Reported measurements

La0.5Ca0.5MnO3 (ferromagnetic to paramagnetic transition; phase-separated FM and AF below 185 K) | lab-measured | Curie temperature 225 K
Ce1.5Nd1.5Al (polycrystal, hexagonal) | lab-measured | Curie temperature 25 K